Laboratory data

[lab-measured] GaAs ((-1-1-1) face, n-type, approximate, epitaxial contact deposited at about 600 C, with Sc0.3Er0.7As): Schottky barrier for electrons = 0.63 eV
[lab-measured] ZnO (nonpolar face, vacuum-cleaved, with Au): Schottky barrier for electrons = 0.65 eV
[lab-measured] GaP (chemically prepared surface, with Cu, 298 K): Schottky barrier for electrons = 1.34 eV
[lab-measured] InP (n-type, highest reported value, with Cr, 300 K): Schottky barrier for electrons = 0.45 eV
[lab-measured] Si (n-type, unannealed contact, forward bias 0.2 V, with Cr): Schottky barrier for electrons = 0.59 eV
[lab-measured] GaSb (n-type; average where reported values spread, with Ag, 300 K): Schottky barrier for electrons = 0.45 eV
[lab-measured] TiO2 (P42/mnm, film, rutile, effective barrier, thermally grown oxide on Ti, with Ni, 298 K): Schottky barrier for electrons = 1.1 eV
[lab-measured] GaAs ((100) face, n-type, clean surface, with Sn): Schottky barrier for electrons = 0.79 eV